Laboratory data

composition, source, core-level binding energy [eV]
"Ta2O5 (4f7/2, for Ta)", measured, 26.5
"FeS (P4/nmm, powder, mackinawite, 2p1/2, for S)", measured, 163.02
"NaBr (3d3/2, for Br)", measured, 70
"P (2s, for P)", measured, 187
"YH2.1 (3d5/2, for Y)", measured, 156.2
"Sm (4d, doublet unresolved, for Sm)", measured, 129
"Ni (film, 2p1/2, Ni-Ni bond, metallic Ni within TiB2 film, C 1s at 284.8 eV, for Ni, 298 K)", measured, 869.84
"U3O8 (4f7/2, for U)", measured, 380.7
"NaNbO3 (Pmc21, powder, orthorhombic, 3d5/2, for Nb)", measured, 206.67
"V2O5 (powder, O 1s, lattice oxygen, for O)", measured, 530
"Re (4f7/2, referenced to C 1s = 284.6 eV, for Re)", measured, 40
"Mg (2s, relative to Fermi level, for Mg)", measured, 88.6
"La (3p3/2, for La)", measured, 1125
"KI (3s1/2, relative to conduction band bottom, for I)", measured, 1075.4
"MgO (O 1s, average of database entries, for O)", measured, 530.7
"Dy (4f, 5K final state, vs Fermi level, for Dy)", measured, 10.5
"Te (M4 (3d3/2), for Te)", measured, 582
"SnS2 (Sn 3d5/2, Sn4+, for Sn)", measured, 486.45
"In2S3 (S 2p, C 1s = 285 eV reference, for S)", measured, 162.2
"Al (2p3/2, relative to Fermi level, for Al)", measured, 72.5
"TiO (2p3/2, for Ti)", measured, 455.3
"Ga2O3 (powder, 3p3/2, C 1s at 284.6 eV, for Ga)", measured, 105.4
"Tl (5d3/2, for Tl)", measured, 14.7
"DyFeO3 (powder, orthorhombic perovskite, 1s, lattice oxygen, for O)", measured, 528.8
"GaS (3p3/2, for Ga)", measured, 106.2
"Sn2S3 (Sn 3d5/2, Sn2+ component, for Sn)", measured, 485.82
"Y3Al5O12 (Ia-3d, garnet, Al 2p, octahedral Al site, doped with Pr and Mg, for Al)", measured, 74.2
"Fe2O3 (1s, species in wear transfer film, C 1s at 284.8 eV, for O)", measured, 530.2
"HfO2 (film, monoclinic, 4f5/2, C 1s at 284.6 eV, for Hf)", measured, 18.95
"KF (3s, charging-corrected, relative to vacuum, for K)", measured, 37.8
"Ni (2s, for Ni)", measured, 1010.4
"Si (2p, relative to Fermi level, for Si)", measured, 99.15